Reported measurements

YbCrO3 (Cr sublattice, canted) by measurement -> Néel temperature 118 K
CrAs (Pnma, MnP type, first-order transition, double helix) by measurement -> Néel temperature 250 K
Er (paramagnetic to antiferromagnetic, approximate) by measurement -> Néel temperature 84 K
MnCr2S4 (NiAs type) by measurement -> Néel temperature 70 K
CrSe1.04 by measurement -> Néel temperature 271 K
GdBa2Cu3O7 (approximate; ordering of Gd moments) by measurement -> Néel temperature 2.2 K
BiFeO3 by measurement -> Néel temperature 670 K
MnO2 (P42/mnm, pyrolusite (β)) by measurement -> Néel temperature 92 K
CsNiCl3 by measurement -> Néel temperature 4.84 K
DyNi2B2C (body-centred tetragonal) by measurement -> Néel temperature 11 K
Cr (bcc, approximate) by measurement -> Néel temperature 310 K
La2Fe2S5 (Cmc21, orthorhombic) by measurement -> Néel temperature 88 K
FeO(OH) (γ (lepidocrocite)) by measurement -> Néel temperature 70 K
Mn0.78Pd0.22 (γ (fcc), approximate, to 3Q phase) by measurement -> Néel temperature 290 K
CoCO3 (R-3c, doped with about 0.1% Fe, 0.01% Mn, 0.01% Ni) by measurement -> Néel temperature 17.1 K
Tb (P63/mmc, hcp, onset of helical antiferromagnetism) by measurement -> Néel temperature 230 K
MnWO4 (wolframite) by measurement -> Néel temperature 13.5 K
Mn3SnC (polycrystal, cubic antiperovskite, first-order; ordered state also has small ferromagnetic component) by measurement -> Néel temperature 280 K
CuCl2 (cycloidal order) by measurement -> Néel temperature 24 K
Pb0.5Fe3(SO4)2(OH)6 (jarosite) by measurement -> Néel temperature 56.5 K
TbMn2Si2 (Mn sublattice) by measurement -> Néel temperature 550 K
La2CuO4 (powder, annealed 500 C in Ar, slightly oxygen deficient) by measurement -> Néel temperature 300 K
U2Ni2InH1.9 (P4/mbm, Mo2FeB2 type) by measurement -> Néel temperature 60 K
YMnO3 (orthorhombic, onset of incommensurate magnetic order) by measurement -> Néel temperature 42 K
NaMnF4 by measurement -> Néel temperature 13.01 K
HoCoO3 (Pnma, GdFeO3-type orthorhombic perovskite) by measurement -> Néel temperature 2.4 K
Zn0.5Ni0.5Cr2O4 by measurement -> Néel temperature 16.5 K
NdFeO3 by measurement -> Néel temperature 687 K
KCrF4 (polycrystal, α, upper of two transitions, second at 2.5 K) by measurement -> Néel temperature 4 K
GdBa2Cu3O7 (oxygen content 7-x) by measurement -> Néel temperature 2.22 K
La2CuO4 (Cmce, orthorhombic, approximate, lightly hole-doped by excess oxygen, La2CuO4+y) by measurement -> Néel temperature 240 K
MnAs0.88P0.12 (Pnma, MnP type, onset of spiral spin structure) by measurement -> Néel temperature 220 K